Experimental results

Q: What heat capacity has been measured for Bi4Ge3O12 (I-43d, eulytine, 300 K)?
A: 374 J/(mol K).

Q: What heat capacity has been measured for Al (mean over 0-100 C, 273 to 373 K)?
A: 24.74 J/(mol K).

Task: give the experimental result for In2Se3 (α, mean of several calorimetric measurements, 298.15 K).
Answer: heat capacity 124.1 J/(mol K)

Task: give the experimental result for ZnSO4(H2O)6 (monoclinic, 298 K).
Answer: heat capacity 356.8 J/(mol K)

Task: give the experimental result for Na2SO4(H2O)10 (solid).
Answer: heat capacity 566 J/(mol K)

Q: What heat capacity has been measured for CaCO3 (calcite, mean over range, 273 to 373 K)?
A: 84 J/(mol K).

Q: What heat capacity has been measured for GaAs (F-43m, zincblende, 300 K)?
A: 46.2 J/(mol K).

Q: What heat capacity has been measured for UN (recommended average, 298 K)?
A: 47.57 J/(mol K).

Task: give the experimental result for CdSe (300 K).
Answer: heat capacity 48.8 J/(mol K)

Task: give the experimental result for NiO (bunsenite, 298 K).
Answer: heat capacity 44.31 J/(mol K)

Task: give the experimental result for U (273 to 371 K).
Answer: heat capacity 27.5 J/(mol K)

Task: give the experimental result for S (rhombic (S I, α), 299 K).
Answer: heat capacity 23.17 J/(mol K)

Task: give the experimental result for HgI2 (red, 298 K).
Answer: heat capacity 78.2 J/(mol K)

Task: give the experimental result for H2O (ice, approximate, constant pressure, 273 K).
Answer: heat capacity 37.8 J/(mol K)

Q: What heat capacity has been measured for Be (293 K)?
A: 16.03 J/(mol K).

Task: give the experimental result for BeO.
Answer: heat capacity 27.6 J/(mol K)

Q: What heat capacity has been measured for TiC (298 K)?
A: 33.79 J/(mol K).

Q: What heat capacity has been measured for NbC0.88 (ordered, ordered carbon vacancies, 300 K)?
A: 34.84 J/(mol K).

Q: What heat capacity has been measured for KMnO4 (298 K)?
A: 119.2 J/(mol K).

Task: give the experimental result for Ir (mean over 0-100 C, 273 to 373 K).
Answer: heat capacity 25.1 J/(mol K)

Q: What heat capacity has been measured for Si (high purity, 300 K)?
A: 20 J/(mol K).

Q: What heat capacity has been measured for MnO (Fm-3m, rock-salt, 298 K)?
A: 44.1 J/(mol K).

Task: give the experimental result for HgO (red, 298 K).
Answer: heat capacity 44 J/(mol K)

Task: give the experimental result for Ru (hexagonal, 298 K).
Answer: heat capacity 24.2 J/(mol K)